According to lab measurements, CaLaBaCu2.94Fe0.06O7 (P4/mmm, doublet F/C, Fe at Cu(2) site, for Fe, 298 K) has a quadrupole splitting of 0.51 mm/s.